Measured properties

| compound | density [g/cm³], measured |
|---|---|
| Mg(ClO4)2 (anhydrous) | 2.6 |
| (RbNO3)2Pr(NO3)3(H2O)4 | 2.5 |
| Sr2TmSbO6 (tetragonal) | 6.9 |
| Hf (hcp, 293 K) | 13 |
| V (near STP) | 6 |
| Nd3AlSi5ON10 (tetragonal, calculated from X-ray cell) | 5.1 |
| Pb6(BO3)2(MoO4)O2 (X-ray density) | 7.5 |
| Gd3Fe28.0Cr1.0H4.2 (C2/m, powder) | 7.9 |